Reported measurements

P5N5Cl10 (P212121, cyclic pentamer, orthorhombic, molecular crystal, for P-Cl) by measurement -> bond length 1.961 Å
Rb2MnCl4 (I4/mmm, K2NiF4 type, for Mn-Cl) by measurement -> bond length 2.5 Å
YB2 (P6/mmm, AlB2 type, shortest metal-boron distance, from lattice constants, for Y-B) by measurement -> bond length 2.705 Å
FeAsO4(H2O)2 (scorodite, for As-O) by measurement -> bond length 1.68 Å